{"formula": "Gd2Zr2O7 (ceramic, fluorite, 973 K)", "source": "lab-measured", "thermal conductivity [W/(m K)]": 1.6}
{"formula": "Pt (very pure, 83 K)", "source": "lab-measured", "thermal conductivity [W/(m K)]": 79.5}
{"formula": "Pb (173 K)", "source": "lab-measured", "thermal conductivity [W/(m K)]": 37.2}
{"formula": "Cu (polycrystal, oxygen-free copper, 99.9% Cu, 0.003% P)", "source": "lab-measured", "thermal conductivity [W/(m K)]": 385}